Laboratory data

- SiC (ceramic, commercial dense grade C-400): linear thermal expansion coefficient (lab-measured) 4.2 10⁻⁶/K
- Ru (in the basal plane, 523 K): linear thermal expansion coefficient (lab-measured) 6.4 10⁻⁶/K
- SiO2 (amorphous, 373 to 573 K): linear thermal expansion coefficient (lab-measured) 0.55 10⁻⁶/K
- SiC (ceramic, reaction-sintered, density 3.10 g/cm3): linear thermal expansion coefficient (lab-measured) 4.3 10⁻⁶/K
- SiO2 (amorphous, fused quartz, 273 to 1273 K): linear thermal expansion coefficient (lab-measured) 0.54 10⁻⁶/K
- Al (100 K): linear thermal expansion coefficient (lab-measured) 12 10⁻⁶/K
- TiO2 (P42/mnm, rutile, leading term of polynomial fit to data, along c, 273 K): linear thermal expansion coefficient (lab-measured) 8.816 10⁻⁶/K
- ZrO2 (temperature range): linear thermal expansion coefficient (lab-measured) 7.6 10⁻⁶/K
- ZnSe (cubic): linear thermal expansion coefficient (lab-measured) 7.5 10⁻⁶/K
- MgCO3 (R-3c, calcite, single value for anisotropic crystal): linear thermal expansion coefficient (lab-measured) 11 10⁻⁶/K
- ZrO2 (monoclinic (baddeleyite), mean coefficient, 293 to 473 K): linear thermal expansion coefficient (lab-measured) 8.3 10⁻⁶/K
- W2B (tetragonal): linear thermal expansion coefficient (lab-measured) 4.7 10⁻⁶/K
- Pr (α, dhcp, 297 K): linear thermal expansion coefficient (lab-measured) 6.7 10⁻⁶/K
- H2O (ice, typical value): linear thermal expansion coefficient (lab-measured) 55 10⁻⁶/K
- Pt (773 K): linear thermal expansion coefficient (lab-measured) 10.19 10⁻⁶/K
- Ti (P63/mmc, hcp): linear thermal expansion coefficient (lab-measured) 9.2 10⁻⁶/K
- Mg: linear thermal expansion coefficient (lab-measured) 24 10⁻⁶/K
- Cu (film, electrodeposited): linear thermal expansion coefficient (lab-measured) 16.9 10⁻⁶/K
- SiO2 (quartz, at 273 or 293 K, along c): linear thermal expansion coefficient (lab-measured) 7.4 10⁻⁶/K
- Mg2SiO4 (forsterite, approximate mean, forsterite in refractory brick, 293 to 1773 K): linear thermal expansion coefficient (lab-measured) 11 10⁻⁶/K
- Sr0.5Ca0.5Zr4P6O24 (NaZr2P3O12 (NZP) type, along a): linear thermal expansion coefficient (lab-measured) -0.7 10⁻⁶/K
- SrZrO3 (mean): linear thermal expansion coefficient (lab-measured) 9.6 10⁻⁶/K
- KCl (283 K): linear thermal expansion coefficient (lab-measured) 36.9 10⁻⁶/K
- Re: linear thermal expansion coefficient (lab-measured) 6.7 10⁻⁶/K